Reported measurements

composition & method & Curie temperature [K] \\
\hline
Eu0.96Fe4Sb12 (Im-3, filled skutterudite) & experiment & 87 \\
Fe0.751Al0.249 & experiment & 714 \\